Measured properties

composition, source, melting point [°C]
SrHCl (PbClF type), measured, 840
ZnSe (maximum melting point), measured, 1520
CF4, measured, -183.4
TaB2 (P6/mmm), measured, 3200
"S (β, monoclinic)", measured, 119
Na3AsO4(H2O)12 (approximate), measured, 86.3
"YBa2Cu3O7 (incongruent, in air, approximate, oxygen content 7-x)", measured, 1015
GeCl4 (α), measured, -49.5